Values from experiment

When CoO (for S, 1273 to 1363 K) is measured, the activation energy of diffusion is 244.5 kJ/mol.